Q: What refractive index has been measured for CaSO4(H2O)2 (at 589 nm)?
A: 1.521.

Task: give the experimental result for BaF2 (at 10000 nm, approximate value, near 1000 cm-1, 298 K).
Answer: refractive index 1.42

Task: give the experimental result for KAg(CN)2 (P-31c, at 589 nm, trigonal (F5_10), in the basal plane).
Answer: refractive index 1.4915

Task: give the experimental result for Ca3Al2Si3O12 (at 589 nm, grossular, weakly birefringent).
Answer: refractive index 1.734

Task: give the experimental result for MgAl2O4 (Fd-3m, spinel).
Answer: refractive index 1.73

Task: give the experimental result for TlBr0.457I0.543 (at 540 nm, KRS-5, smoothed tabulation, 298 K).
Answer: refractive index 2.6806

Task: give the experimental result for Ge (at 5000 nm).
Answer: refractive index 4

Q: What refractive index has been measured for H2UO2(SO4)2(H2O)5 (at 589 nm, greatest principal value)?
A: 1.586.

Q: What refractive index has been measured for BaB2O4 (at 589 nm, along c)?
A: 1.553.

Q: What refractive index has been measured for KHCO3 (P21/c, at 486.1 nm, kalicinite, greatest principal value)?
A: 1.581.

Q: What refractive index has been measured for Pt (at 589 nm, bulk metal surface in vacuum)?
A: 2.06.

Q: What refractive index has been measured for Na22K(SO4)9(CO3)2Cl (at 589 nm, hanksite, greatest principal value)?
A: 1.481.

Task: give the experimental result for Al2O3 (R-3c, at 589 nm, corundum, natural blue sapphire, Jiangsu, in the basal plane).
Answer: refractive index 1.772

Q: What refractive index has been measured for MgAlBO4 (at 589 nm, sinhalite, mean index)?
A: 1.68.

Q: What refractive index has been measured for CaFeSi2O6 (C2/c, at 589 nm, hedenbergite, least principal value)?
A: 1.727.

Task: give the experimental result for AlN (at 300 nm, in the basal plane, 300 K).
Answer: refractive index 2.278

Q: What refractive index has been measured for CoO (film, sol-gel coating)?
A: 2.

Q: What refractive index has been measured for H2O (at 589 nm, ordinary hexagonal ice, along c)?
A: 1.313.

Task: give the experimental result for GaSb (at band gap photon energy).
Answer: refractive index 3.92

Task: give the experimental result for FeO(OH) (at 589 nm, lepidocrocite (γ), greatest principal value).
Answer: refractive index 2.51

Q: What refractive index has been measured for Pt (at 775 nm)?
A: 2.77.

Q: What refractive index has been measured for Si (at 530 nm, 300 K)?
A: 4.153.

Task: give the experimental result for CdFe2O4 (at 589 nm).
Answer: refractive index 2.39

Q: What refractive index has been measured for K2SO4 (at 589 nm, arcanite, least principal value)?
A: 1.493.

Task: give the experimental result for Ca3Fe2(SiO4)3 (at 589 nm, andradite (demantoid)).
Answer: refractive index 1.9

Q: What refractive index has been measured for NaAlSi3O8 (at 589 nm, albite, low-temperature, middle principal value)?
A: 1.5326.

Q: What refractive index has been measured for MgCO3(H2O)5 (P21/c, at 589 nm, lansfordite, greatest principal value)?
A: 1.5023.

Q: What refractive index has been measured for Na6Si8O19 (amorphous, at 589 nm)?
A: 1.498.

Q: What refractive index has been measured for C (Fd-3m, at 9.993e+07 nm, diamond, microwave, at 3 GHz)?
A: 2.38.

Task: give the experimental result for HIO3 (at 1064 nm, greatest principal value, 293 K).
Answer: refractive index 1.951

Task: give the experimental result for LiInS2 (at 10000 nm, along a).
Answer: refractive index 2.0666

Task: give the experimental result for RbMnCl3 (at 589 nm, least principal value).
Answer: refractive index 1.696